Reported measurements

- LiNbO3 (at 94 GHz, in the basal plane): static permittivity (measured) 45
- Dy2O3 (gate dielectric): static permittivity (measured) 14
- EuW0.5Ti1.5O6 (ceramic, at microwave frequency): static permittivity (measured) 38.6
- BaSO4 (orthorhombic, along c): static permittivity (measured) 8.5
- TiO2 (ceramic): static permittivity (measured) 96
- Zr0.7Zn0.1Ta0.2TiO4 (ceramic, at 5 GHz): static permittivity (measured) 42.5
- LiCl (Fm-3m, NaCl structure, 300 K): static permittivity (measured) 11.89
- BeO (ceramic, 99.5% beryllia, density 2.88 g/cm3, at 1 MHz, 298 K): static permittivity (measured) 6.4
- Na3AlF6 (bulk value): static permittivity (measured) 6
- PbTi0.4116Zr0.5684Cd0.01W0.01O3 (ceramic, poled, along poling axis, constant stress): static permittivity (measured) 620
- Ba2Ti9O20 (ceramic, approximate, at microwave frequency): static permittivity (measured) 40
- ZnO (film): static permittivity (measured) 10.3
- GaAs (high-resistivity): static permittivity (measured) 12.9
- Al2O3 (corundum, at 100 kHz, mineral sample before irradiation, 298 K): static permittivity (measured) 10.54
- InSb: static permittivity (measured) 17.54
- Ba2Ti9O20 (ceramic, at 4 GHz, approximate): static permittivity (measured) 40
- LiCl (at 1 kHz, 293 K): static permittivity (measured) 11.8
- Ba3Zn0.95Nb1.9Zr0.15O9 (ceramic, microwave frequency): static permittivity (measured) 42
- NdGaO3 (at 18.5 GHz, 297 K): static permittivity (measured) 21.9
- Ba0.85Ca0.15Ti0.9Zr0.1O3 (ceramic, poled ceramic): static permittivity (measured) 2892
- S (orthorhombic, static, along b): static permittivity (measured) 3.85
- Ba0.5Sr0.5Nb2O6 (tetragonal tungsten bronze, along c): static permittivity (measured) 500
- Ba0.6Sr0.4TiO3 (ceramic, microwave frequency): static permittivity (measured) 838
- NaF: static permittivity (measured) 5.1